Laboratory data

## Ba
Measured results
longitudinal speed of sound: 2.2 km/s

## Mg0.85Fe0.15SiO3 (orthopyroxene, along [100])
Measured results
longitudinal speed of sound: 8.3 km/s